## CrTiNdO5
Measured results
magnetic order: antiferromagnetic

## YFeO3
Measured results
magnetic order: antiferromagnetic